composition	saturation magnetisation (experimental) [T]
BaSc0.3Fe11.7O19 (film, magnetoplumbite, 2.5 um thick)	0.335
Ca3Fe3.25V1.5Sc0.25O12 (garnet, 293 K)	0.038
Fe80B20 (amorphous, as-quenched ribbon, saturation induction, 298 K)	1.6
Gd0.36Y0.64N (film, 4.2 K)	0.84
BaFe12O19 (ceramic, partly textured, 50% goethite precursor)	0.387
Co0.7Ni0.3 (Fm-3m, fcc)	1.495
Ce0.97Co0.03O2 (film, 3% Co-doped CeO2 film, origin of ferromagnetism uncertain)	0.0503
Ni3Fe (fcc, 300 K)	1.265
Fe0.65Co0.35 (35% Co, 298 K)	2.43
Eu3Fe5O12 (Ia-3d, garnet, 298 K)	0.117
Co (293 K)	1.81
Fe (polycrystal, saturation induction, commercial magnetic iron sheet)	2.15
PbFe12O19 (298 K)	0.402
GdCo2 (293 K)	0.65
Sm2Fe17N3 (298 K)	1.56
EuFeO3 (weak ferromagnetism of canted antiferromagnet)	0.008369
Fe3O4 (magnetite, 0 K)	0.641
YCo5 (spontaneous magnetic polarisation Js, 298 K)	1.06
Ba2Mg2Fe12O22 (Y-type hexaferrite, 298 K)	0.15
Y1.03Gd1.29Yb0.68Fe4.3Al0.7O12 (film)	0.0175
Fe0.5Ni0.5 (nominal 50% Ni)	1.6
Gd2Co17 (R-3m, Th2Zn17 type, 4.2 K)	0.65
Gd (0 K)	2.589
Sm0.55Tb0.45FeO3 (weak ferromagnetism of canted antiferromagnet, along easy axis, 298 K)	0.0108